Measurements on Rh (film, zero coverage, evaporated film, for H2) yield a heat of adsorption of 26 kcal/mol.
Measurements on CoO (outgassed surface, for O2) yield a heat of adsorption of 59 kcal/mol.
Measurements on Mo (film, initial heat, low coverage, evaporated film, for CO) yield a heat of adsorption of 74 kcal/mol.
Measurements on Mo ((100) face, initial heat, low coverage, for N2) yield a heat of adsorption of 87 kcal/mol.